The band gap of AgAlP2Se6 (2.42 eV) is narrower than that of AlP (2.45 eV).